The accepted value for the band gap of Li₂SrGeS₄ is around 3.75 eV. The accepted value for the band gap of SrGe₂O₃S₂ is approximately 3.73 eV.